When La0.80Sr0.20MnO3 (perovskite, tracer D*, pO2 1 atm, for O, 1273 K) is measured, the diffusion coefficient is 1.33e-11 cm²/s.
When Co0.117Fe0.883 (polycrystal, for Ni, 1409 K) is measured, the diffusion coefficient is 5e-12 cm²/s.
When LiMn1.5Ni0.5O4 (spinel, ordered, approximate, for Li, 298 K) is measured, the diffusion coefficient is 5e-10 cm²/s.
Researchers measured NaAlSi3O8 (albite, for Na, 973 K) and found that its diffusion coefficient is 1e-11 cm²/s.
Researchers measured Fe (γ, for Fe, 1331 K) and found that its diffusion coefficient is 4.32e-12 cm²/s.
When La0.5Sr0.5MnO3 (tracer, oxygen-deficient (3-delta), pO2 70 kPa, for O, 973 K) is measured, the diffusion coefficient is 2e-15 cm²/s.
When UO2 (effective, from in-pile release analysis, for Kr, 1724 K) is measured, the diffusion coefficient is 3.2e-14 cm²/s.
When Mg (for La, 868 K) is measured, the diffusion coefficient is 1.57e-08 cm²/s.
When ZnSe (approximate, for S, 1333 K) is measured, the diffusion coefficient is 8e-12 cm²/s.
When Sc (polycrystal, β, for Fe, 1702 K) is measured, the diffusion coefficient is 2.6e-05 cm²/s.
When GaAs (for Mg, 1173 K) is measured, the diffusion coefficient is 1.4e-13 cm²/s.
When Fe (bcc, for C, 1173 K) is measured, the diffusion coefficient is 1.7e-06 cm²/s.
Researchers measured SiO2 (amorphous, film, thermal oxide, approximate, depends on impurity concentration, for Sb, 1473 K) and found that its diffusion coefficient is 1.5e-14 cm²/s.
When Fe (bcc, approximate value, for C, 773 K) is measured, the diffusion coefficient is 6.3e-08 cm²/s.
When LiF (from oxidised Mg film (MgO), annealed in air, for Mg, 1073 K) is measured, the diffusion coefficient is 1.5e-11 cm²/s.
When Al (for Cu, 773 K) is measured, the diffusion coefficient is 5e-10 cm²/s.